For ZrCo₂Zn₂₀, the energy gap is zero. Nonacobalt octasulfide is a metal, with no energy gap.